Reported measurements

- YB66 (uncertainty 100 K): melting point (measured) 2420 K
- Hf (approximate): melting point (measured) 2500 K
- GaS (P63/mmc, hexagonal): melting point (measured) 1240 K
- Ti (polycrystal, commercially pure): melting point (measured) 1940 K
- LiCaAlF6 (P-31c, Cr-doped): melting point (measured) 1110 K
- Cu2CdSiS4: melting point (measured) 1290 K
- RbCl (cubic): melting point (measured) 996 K
- Pu: melting point (measured) 913 K
- P4O10 (H (hexagonal), at triple point, 479.9 kPa): melting point (measured) 693 K
- BeCl2 (α): melting point (measured) 678 K
- ThSiO4 (P21/c, huttonite, incongruent): melting point (measured) 2250 K
- CdCl2 (trigonal): melting point (measured) 842 K
- Ta2O5 (tetragonal): melting point (measured) 2160 K
- SnCl4 (triple point): melting point (measured) 240 K
- Ne (solid, triple point): melting point (measured) 24 K
- CoSb3 (Im-3, skutterudite, incongruent (peritectic)): melting point (measured) 1150 K